Table 7. Band gap of some solids
Material	E_g (eV)
K₂La₂Ti₃O₁₀	3.6
KInSnS₄	2.3